Reported measurements

Experiments find that Fe0.933Si0.067 (3.5 wt% Si, along [111]) has a saturation magnetostriction of -2.3 10⁻⁶.

Experiment gives Fe40Co40B20 (amorphous, 298 K) a saturation magnetostriction of 20 10⁻⁶.

Experiments find that Fe80P13C7 (amorphous, melt-quenched ribbon, 298 K) has a saturation magnetostriction of 30 10⁻⁶.

Experiment gives Sm3Fe5O12 (Ia-3d, garnet, along [111], 196 K) a saturation magnetostriction of -28.1 10⁻⁶.

Experiment gives Er3Fe5O12 (polycrystal, at 5 kOe, 100 K) a saturation magnetostriction of -2 10⁻⁶.

Experiments find that Ni0.5Fe0.5 (polycrystal, nominal 50% Ni, 25 um ribbon) has a saturation magnetostriction of 25 10⁻⁶.

Experiment gives Fe73Cr5Si10B12 (magnetoelastic ribbon) a saturation magnetostriction of 14 10⁻⁶.

Experiment gives Ni (fcc, along [111], 298 K) a saturation magnetostriction of -29 10⁻⁶.

Experiments find that Fe3O4 (cubic, along [100]) has a saturation magnetostriction of -20 10⁻⁶.

Experiments find that Li0.56Ti0.10Fe2.35O4 (spinel, along [100]) has a saturation magnetostriction of -16 10⁻⁶.

Experiments find that Tm3Fe5O12 (Ia-3d, garnet, along [100], 298 K) has a saturation magnetostriction of 1.4 10⁻⁶.

Experiments find that Ni93.2Co0.5Mn6.0 (polycrystal, slowly cooled, ordered, 90 K) has a saturation magnetostriction of -24.5 10⁻⁶.

Experiments find that Fe0.513Co0.487 (along [100]) has a saturation magnetostriction of 134 10⁻⁶.

Experiment gives Co70.5Fe4.5Si10B15 (amorphous) a saturation magnetostriction of 0 10⁻⁶.

Experiments find that (Fe0.06Co0.94)72.5Si12.5B15 (amorphous, as-quenched wire) has a saturation magnetostriction of -0.08 10⁻⁶.

Experiment gives Y3Fe4GaO12 (garnet, along [100]) a saturation magnetostriction of -1 10⁻⁶.